Measured properties

When Si (Fd-3m, diamond, donor, for Cu) is measured, the defect level above the valence band is 0.24 eV.
Researchers measured Si (donor, substitutional, activation energy, for Ag) and found that its defect level above the valence band is 0.38 eV.
When GaN (acceptor, -/0 level, Ga site, for Mg) is measured, the defect level above the valence band is 0.22 eV.
Researchers measured Si (acceptor, atomic configuration uncertain, for Cu) and found that its defect level above the valence band is 0.35 eV.